When CaO (powder, total surface enthalpy) is measured, the mean surface energy is 1.31 J/m².
When Mo (2623 K) is measured, the mean surface energy is 1.96 J/m².
When Al (polycrystal, foil in vacuum, surface oxide likely, corrected for grain boundary tension, 813 K) is measured, the mean surface energy is 1.08 J/m².
When Cu (measurement temperature uncertain) is measured, the mean surface energy is 1.72 J/m².
When CaCO3 (calcite) is measured, the mean surface energy is 0.23 J/m².
When Ni (solid-vapour, near melting point) is measured, the mean surface energy is 1.9 J/m².
Researchers measured Nb (Im-3m, bcc, 2173 K) and found that its mean surface energy is 2.3 J/m².
When TiC (in inert atmosphere, average over orientations, 1373 K) is measured, the mean surface energy is 1.19 J/m².
Researchers measured MgO (powder, surface free energy, from surface enthalpy and entropy) and found that its mean surface energy is 0.957 J/m².
Researchers measured Ta and found that its mean surface energy is 2.8 J/m².
Researchers measured Ta (solid-vapor, at the melting point) and found that its mean surface energy is 2.5 J/m².
Researchers measured Ni (1488 K) and found that its mean surface energy is 2.385 J/m².
Researchers measured Fe (fcc) and found that its mean surface energy is 2.2 J/m².
Researchers measured Nb (high temperature, near melting point) and found that its mean surface energy is 2.1 J/m².
When Cu (at melting point) is measured, the mean surface energy is 1.72 J/m².
When Fe (high temperature) is measured, the mean surface energy is 2 J/m².
When W (Im-3m, bcc) is measured, the mean surface energy is 2.8 J/m².
Researchers measured Ag (at the melting point) and found that its mean surface energy is 1.205 J/m².
Researchers measured SiO2 (amorphous, surface enthalpy) and found that its mean surface energy is 0.27 J/m².
Researchers measured Au (solid, at elevated temperature) and found that its mean surface energy is 1.3 J/m².
When Al2O3 (α, approximate value, presumed average over faces, 2123 K) is measured, the mean surface energy is 0.9 J/m².
Researchers measured Ag (923 to 1123 K) and found that its mean surface energy is 1.14 J/m².
When Au (1210 to 1270 K) is measured, the mean surface energy is 1.41 J/m².
When TaC (1373 K) is measured, the mean surface energy is 1.29 J/m².
Researchers measured Sn (high temperature, printed temperature unit doubtful) and found that its mean surface energy is 0.685 J/m².
Researchers measured Mo (Im-3m, bcc, 2073 K) and found that its mean surface energy is 2 J/m².
Researchers measured Fe (δ, solid-vapor, at the melting point) and found that its mean surface energy is 2.08 J/m².
When Cu is measured, the mean surface energy is 1.78 J/m².
When Au (mean of three measurements, 923 to 1293 K) is measured, the mean surface energy is 1.51 J/m².
Researchers measured CeO2 (powder, surface enthalpy, hydrated surface, from nanoparticles) and found that its mean surface energy is 0.86 J/m².
Researchers measured CaO (powder, surface enthalpy from heat of solution, 296 K) and found that its mean surface energy is 1.37 J/m².
When SiO2 (amorphous, total surface energy, anhydrous, 296 K) is measured, the mean surface energy is 0.26 J/m².